[lab-measured] Rb (bcc): melting point = 312 K
[lab-measured] Ba8Al16Si30 (Pm-3n, type-I clathrate): melting point = 1360 K
[lab-measured] Cr (Im-3m, bcc): melting point = 2180 K
[lab-measured] TaBe12 (body-centered tetragonal): melting point = 2120 K
[lab-measured] NH3 (solid, triple point, at 45.58 mm Hg): melting point = 195 K
[lab-measured] MgO (periclase): melting point = 3070 K
[lab-measured] MoF6 (I): melting point = 291 K
[lab-measured] XeF6 (solid): melting point = 322 K
[lab-measured] Se: melting point = 493 K
[lab-measured] Na2Ti3O7 (incongruent): melting point = 1400 K
[lab-measured] Ga (bulk, approximate value): melting point = 303 K
[lab-measured] Cr2O3: melting point = 2540 K